Values from experiment

According to lab measurements, TbRu4P12 (Im-3, filled skutterudite, for Tb) has an effective paramagnetic moment of 9.76 μB.